Reported measurements

Q: What static permittivity has been measured for Hf0.67Si0.33O2 (amorphous, film, co-sputtered, composition approximate)?
A: 14.

Q: What static permittivity has been measured for Ag3AsS3 (proustite, unclamped, at 20 MHz, along c, 298 K)?
A: 20.

Task: give the experimental result for Bi1.5ZnNb1.5O7 (film, cubic pyrochlore, polycrystalline film fired at 700 °C).
Answer: static permittivity 130

Q: What static permittivity has been measured for PbNb2O6 (ceramic, poled piezoelectric ceramic)?
A: 250.

Task: give the experimental result for Ba8Ta6Ni0.25Mg0.75O24 (ceramic, at microwave frequency).
Answer: static permittivity 24

Task: give the experimental result for SiO2 (silica filler).
Answer: static permittivity 4.3

Q: What static permittivity has been measured for AgBr (cubic, at 1 MHz, 300 K)?
A: 13.

Q: What static permittivity has been measured for SiC (P63mc, 6H, along c)?
A: 9.6.

Q: What static permittivity has been measured for CdTe (zincblende, 298 K)?
A: 11.

Q: What static permittivity has been measured for PbZr0.5Ti0.5O3 (film, approximate, thin film on platinum, annealed at 700 C)?
A: 300.

Q: What static permittivity has been measured for Si3N4 (ceramic, at 6 GHz, rectangular cavity, sintered ceramic, 298 K)?
A: 8.2.

Q: What static permittivity has been measured for Al2O3 (film, solution-processed, annealed at 300 C, approximate)?
A: 6.3.

Q: What static permittivity has been measured for BaTiO3 (along a)?
A: 2200.

Q: What static permittivity has been measured for Pb(Mg0.3667Nb0.5333W0.1)O3 (ceramic, relaxor, room-temperature value, 298 K)?
A: 2300.

Q: What static permittivity has been measured for Sr3Bi4Ti6O21 (at microwave frequency)?
A: 211.

Q: What static permittivity has been measured for AlN (film, clamped, epitaxial MOCVD film on sapphire, along c)?
A: 9.5.